Reported measurements

When ZnO (film, undoped nanorod film, Tauc plot, 298 K) is measured, the optical gap is 3.0 eV.
Researchers measured ZnO (P63mc, film, wurtzite, doped with 3 wt.% In, direct, absorbance Tauc plot) and found that its optical gap is 3.2 eV.
Researchers measured C (C60 fullerene) and found that its optical gap is 1.6 eV.
When Cu3VS4 (sulvanite type, optical) is measured, the optical gap is 1.3 eV.